Experimental results

## Dy6Co2Ga (Ho6Co2Ga type)
Experimental results
unit cell: a = 9.27 Å, b = 9.48 Å, c = 9.84 Å

## NdGaO3 (GdFeO3 type)
Experimental results
unit cell: a = 5.43 Å, b = 5.5 Å, c = 7.71 Å

## AgBr (Fm-3m, rock salt)
Experimental results
unit cell: a = 5.77 Å

## Sn2SI2 (β, orthorhombic)
Experimental results
unit cell: a = 17.51 Å

## NH4NO3 (tetragonal, G0_9 type, 357 to 398 K)
Experimental results
unit cell: a = 5.75 Å

## Na2FeP2O7 (triclinic)
Experimental results
unit cell: a = 6.43 Å, b = 9.42 Å, c = 11.02 Å

## GdCrTiO5
Experimental results
unit cell: a = 7.45 Å, b = 8.59 Å, c = 5.79 Å

## Co2Mn3O8 (orthorhombic)
Experimental results
unit cell: a = 5.74 Å, b = 4.92 Å, c = 9.36 Å

## InN (hexagonal)
Experimental results
unit cell: a = 3.55 Å

## HgI2 (α)
Experimental results
unit cell: a = 4.37 Å, c = 12.44 Å

## TaC0.70 (Fm-3m, B1, Ta-rich phase boundary)
Experimental results
unit cell: a = 4.41 Å

## GaAs0.55Sb0.45 (film)
Experimental results
unit cell: a = 5.88 Å

## TbNiGa3 (I4/mmm, BaAl4 type)
Experimental results
unit cell: a = 4.15 Å, c = 9.87 Å

## CrAs (B31 (MnP type), axis setting with shortest axis c)
Experimental results
unit cell: a = 6.21 Å, c = 3.48 Å

## Fe0.945O (Fm-3m, wüstite, rocksalt type)
Experimental results
unit cell: a = 4.3 Å

## BiPO4 (powder, monoclinic P21/n)
Experimental results
unit cell: a = 6.76 Å, b = 6.94 Å, c = 6.48 Å

## Be(PO3)2 (III (high-temperature form))
Experimental results
unit cell: a = 9.97 Å, b = 10.08 Å, c = 8.69 Å

## HfB2 (P6/mmm, ZrB2 type, hexagonal)
Experimental results
unit cell: a = 3.14 Å, c = 3.47 Å

## PrH2 (Fm-3m, CaF2 type)
Experimental results
unit cell: a = 5.51 Å

## V2PC (211 MAX phase)
Experimental results
unit cell: a = 3.08 Å, c = 10.91 Å

## AlO(OH) (boehmite)
Experimental results
unit cell: c = 2.85 Å

## Ca3Si(OH)6(CO3)(SO4)(H2O)12 (thaumasite, 230 K)
Experimental results
unit cell: a = 11.04 Å, c = 10.39 Å

## ZnP2 (red, tetragonal)
Experimental results
unit cell: a = 5.08 Å, c = 18.59 Å

## IrSb3 (Im-3, skutterudite)
Experimental results
unit cell: a = 9.25 Å